Experimental results

Measurements on GaAs (film, hole trap, apparent thermal activation energy, LPE layer, for Fe) yield a defect level above the valence band of 520 meV. By experiment, one obtains for Al0.075Ga0.925N (acceptor, thermal activation energy, for Mg) a defect level above the valence band of 180 meV. By experiment, one obtains for GaN (film, acceptor, activation energy, for Mg) a defect level above the valence band of 150 meV. By experiment, one obtains for SiC (P63mc, 6H, acceptor, k2 site, tentative assignment, for B, 150 to 320 K) a defect level above the valence band of 420 meV.